Measured properties

H2MoO4(H2O) (298 K) | experimental | density 3.1 g/cm³
KAu(NO3)4 (P21/c, X-ray density) | experimental | density 3.11 g/cm³
BaSi2O4(OH)2(H2O)2 (P21/c, krauskopfite, calculated from X-ray cell) | experimental | density 3.1 g/cm³
TiC | experimental | density 4.9 g/cm³
MnB | experimental | density 6.37 g/cm³
TaAl3 | experimental | density 6.9 g/cm³
Cu (873 K) | experimental | density 8.7 g/cm³
Li3Fe(MoO4)3 (Pnma, X-ray density) | experimental | density 3.94 g/cm³
Hg2F2 | experimental | density 8.7 g/cm³
Pb(OH)I (iodolaurionite, specific gravity, 288 K) | experimental | density 6.827 g/cm³
ThSiO4 (tetragonal, 298 K) | experimental | density 6.7 g/cm³
ReO2 (monoclinic) | experimental | density 11.4 g/cm³
ReP | experimental | density 12 g/cm³
CrI3 (P3112) | experimental | density 5.36 g/cm³
Na8KSi9O18(OH)9(H2O)19 (P21/c, megacyclite, measured specific gravity) | experimental | density 1.82 g/cm³
CaSO4 (specific gravity relative to water) | experimental | density 2.96 g/cm³
ZnCr2O4 (Fd-3m, spinel) | experimental | density 5.393 g/cm³
AuSb2 (Pa-3, aurostibite, synthetic) | experimental | density 9.98 g/cm³
BaNa0.5Re0.5O3 (perovskite, X-ray density) | experimental | density 6.744 g/cm³
AlO(OH) (Cmcm, boehmite, printed as specific gravity) | experimental | density 3.01 g/cm³
Hg (solid, 234.25 K) | experimental | density 14.2 g/cm³
Hg3Cl2Te2 (powder) | experimental | density 7.12 g/cm³
Zn | experimental | density 7.0362 g/cm³
Na2ZrSiO5 (temperature printed as 240°) | experimental | density 3.605 g/cm³